Values from experiment

formula & method & heat capacity [J/(mol K)] \\
\hline
Be (P63/mmc, hcp, 273 K) & experiment & 15 \\
Mo (standard conditions) & experiment & 24 \\
Be (mean over range, 318 to 323 K) & experiment & 17 \\
VC (293 K) & experiment & 32 \\
Cu (commercial purity, electrolytic tough pitch, 298 K) & experiment & 24 \\
Rh (293 K) & experiment & 26 \\
Fe0.92O (Fm-3m, rock salt, 298 K) & experiment & 48 \\
CaCl2 (293 K) & experiment & 70 \\
Fe2SiO4 (γ, 298 K) & experiment & 130 \\
PbS (Fm-3m, NaCl type, 300 K) & experiment & 48 \\
Sb (293.2 K) & experiment & 25 \\
W (293 K) & experiment & 24 \\
Re & experiment & 28 \\
CuFe2O4 (ceramic, 295.91 K) & experiment & 148 \\
Os (mean over 0 to 100 C, 273 to 373 K) & experiment & 25 \\
Tb (α, 300 K) & experiment & 27 \\
Bi2O3 (P21/c, α, 298 K) & experiment & 114 \\
Pd (293 K) & experiment & 26 \\
Ti (commercial purity) & experiment & 24 \\
Ru (273 to 373 K) & experiment & 26 \\
Cd & experiment & 24 \\
Rh (fcc, 273 K) & experiment & 25 \\
Cu (mean over 0-100 C, 273 to 373 K) & experiment & 25 \\
NH4VO3 (298 K) & experiment & 129 \\